Laboratory data

- SiO2 (quartz, approximate value): piezoelectric coefficient d11 (lab-measured) 2.3 pC/N
- SiO2 (quartz, longitudinal coefficient): piezoelectric coefficient d11 (lab-measured) 2.3 pC/N
- SiO2 (quartz, x-cut, thickness mode): piezoelectric coefficient d11 (lab-measured) 2.3 pC/N
- HgS (α (cinnabar)): piezoelectric coefficient d11 (lab-measured) 19 pC/N